Experiment gives KMg3AlSi3O10(OH)2 (phlogopite, natural mineral, Slyudyanka) a density of 2.85 g/cm³.
Experiment gives SnO2 (P42/mnm, rutile, X-ray density, 298 K) a density of 6.99 g/cm³.
Experiment gives MgO (film, polycrystalline film) a density of 3.595 g/cm³.
Experiments find that Ti3Al (P63/mmc, α2, DO19) has a density of 4.3 g/cm³.
Experiments find that Fe2(SO4)3(H2O)11 (P-1, quenstedtite) has a density of 2.145 g/cm³.
Experiment gives PbFe12O19 (P63/mmc, magnetoplumbite, theoretical (X-ray) density, 298 K) a density of 5.66 g/cm³.
Experiment gives W (monofilament) a density of 19.38 g/cm³.
Experiments find that Ag0.899Pd0.101 (90Ag-10Pd by weight) has a density of 10.57 g/cm³.